Values from experiment

composition	unit cell (measured)
NdSrNiO4 (I4/mmm, K2NiF4 type)	a = 3.79 Å, c = 12.26 Å
Fe7Se8 (high-temperature hexagonal, hP45)	a = 7.23 Å, c = 17.65 Å